Measured properties

## Ba8Cu5Si18Ge23 (298 K)
Experimental results
Young's modulus: 111 GPa

## P (Cmce, black phosphorus, suspended thin exfoliated strips (phosphorene), along armchair)
Experimental results
Young's modulus: 27.2 GPa

## SiO2 (amorphous, film, thermal oxide)
Experimental results
Young's modulus: 69 GPa

## Si (approximate)
Experimental results
Young's modulus: 160 GPa

## Ru (polycrystal, as cast)
Experimental results
Young's modulus: 410 GPa

## Si (bulk value, along [110], 298 K)
Experimental results
Young's modulus: 169 GPa

## Ni80P20 (amorphous)
Experimental results
Young's modulus: 102.5 GPa

## Al2O3 (sapphire)
Experimental results
Young's modulus: 410 GPa

## ZrBe13 (266 K)
Experimental results
Young's modulus: 324 GPa

## B (fiber, 296 K)
Experimental results
Young's modulus: 420 GPa

## Mo (hard-drawn)
Experimental results
Young's modulus: 300 GPa

## Co80P20 (amorphous)
Experimental results
Young's modulus: 105 GPa